Experiments find that Yb(ReO4)3(H2O)4 (triclinic) has a unit cell of a = 7.169 Å, b = 8.696 Å, c = 11.884 Å.

Experiments find that FeTe2 (marcasite) has a unit cell of a = 5.265 Å, b = 6.265 Å, c = 3.869 Å.

Experiment gives YRe2 (P63/mmc, MgZn2 type (C14)) a unit cell of a = 5.396 Å, c = 8.819 Å.

Experiment gives FePS3 (FePS3 type) a unit cell of a = 5.934 Å.